Values from experiment

When Na2(NH4)4P6O18(H2O)2 is measured, the unit cell is a = 13.363 Å, b = 11.58 Å, c = 6.809 Å. Researchers measured La (Im-3m, γ, high-temperature phase, above 1134 K) and found that its unit cell is a = 4.256 Å. When Mn0.33TaS2 (P6322) is measured, the unit cell is a = 5.751 Å. Researchers measured GdAlO3 (GdFeO3-type perovskite, ambient conditions) and found that its unit cell is a = 5.254 Å, b = 5.303 Å, c = 7.444 Å. Researchers measured TiFe2 (P63/mmc, C14 (MgZn2 type), 298 K) and found that its unit cell is a = 4.797 Å. Researchers measured CuCr2O4 (tetragonally distorted spinel, pseudo-cubic spinel cell, 298 K) and found that its unit cell is a = 8.532 Å, c = 7.788 Å. When TiO2 (I41/amd, anatase) is measured, the unit cell is a = 3.784 Å, c = 9.515 Å. When Na384Al384Si384O1536(H2O)518 (Fd-3, Linde N zeolite) is measured, the unit cell is a = 36.93 Å.